composition & method & Pockels coefficient [pm/V] \\
\hline
Bi4(GeO4)3 (r41, unclamped, 450 to 620 nm) & experiment & 1 \\